Measured properties

Measurements on Mn1.9P (P-62m) yield a unit cell of a = 6.059 Å, c = 3.44 Å.

By experiment, one obtains for UGeSe (tetragonal) a unit cell of a = 3.933 Å.

Measurements on NaAlSiO4 (high carnegieite, cubic, high-temperature form) yield a unit cell of a = 7.32 Å.

By experiment, one obtains for Ni52.2Mn34.3In13.5 (Pm-3m, powder, B2, melt-spun ribbon, austenite, 298 K) a unit cell of a = 2.993 Å.